compound, source, volume thermal expansion coefficient [10⁻⁶/K]
"TiO2 (Pbca, brookite, 298 to 898 K)", lab-measured, 24.6